Reported measurements

Experiments find that CaB2O4 (orthorhombic) has a melting point of 1162 °C. Experiment gives Hf (β) a melting point of 2233 °C. Experiments find that CrB2 (hexagonal) has a melting point of 2188 °C. Experiment gives FeAl2O4 (spinel) a melting point of 1780 °C. Experiment gives LuCl3 a melting point of 892 °C. Experiments find that GaAs (congruent melting point) has a melting point of 1238 °C. Experiments find that LiBr(H2O)2 has a melting point of 34 °C. Experiment gives MoB2 (hexagonal) a melting point of 2375 °C. Experiments find that ThC (Fm-3m, B1) has a melting point of 2525 °C. Experiments find that ZrCl2 has a melting point of 727 °C. Experiments find that CeBr3 has a melting point of 733 °C. Experiment gives Dy (β, bcc) a melting point of 1412 °C.